Measured properties

formula	refractive index (experimental)
NaMg3B3Al6Si6O27(OH)4 (at 589 nm, tourmaline, in the basal plane)	1.637
NH4H2PO4 (at 632.816 nm, relative to air, in the basal plane, 298 K)	1.5219
ZnSiF6(H2O)6 (at 486.1 nm, hexagonal, in the basal plane)	1.386
BaF2 (at 589 nm, 8-coordinated Ba)	1.475
As10Ge30S60 (amorphous, film, at 1550 nm, as-deposited, normal-incidence evaporation)	2.28
Na2B4O7(H2O)5 (single listed value)	1.461
Al2O3 (median index)	1.76
Sb2O3 (at 589 nm, 3-coordinate polymorph)	2.087
NaAlSi2O6(H2O) (at 589 nm, analcite, natural, isotropic, approximate)	1.487
NiTh(NO3)6(H2O)8 (at 589 nm, least principal value)	1.527
MgF2 (polycrystal, at 5000 nm, Irtran 1)	1.337
Ca4Al8Si16O48(H2O)14 (at 589 nm, leonhardite, partly dehydrated laumontite, least principal value)	1.506
Nd0.2Y0.8Al3(BO3)4 (at 1320 nm, trigonal, in the basal plane)	1.762
PbWO4 (at 589 nm, monoclinic, greatest principal value)	2.3
AlP (at the band-gap energy)	2.95
FeSiF6(H2O)6 (at 589 nm, along c)	1.385
Ge (at 10270 nm, 94 K)	3.936
Si (Fd-3m, diamond)	3.46
Ca4Si2O6(CO3)(OH)2 (at 589 nm, fukalite, greatest principal value)	1.626
Be3Al2(SiO3)6 (at 589 nm, beryl)	1.579
Cu (at 600 nm)	0.17
Mg1.853Fe0.147SiO4 (Pnma, at 589 nm, olivine, natural crystal, Fe includes minor Mn, greatest principal value)	1.6856
KMg3F2Si3AlO10 (at 589 nm, fluorine phlogopite, middle principal value)	1.545
Pt(NH3)2Br2 (isomer with NH3 trans to NH3, middle principal value)	1.813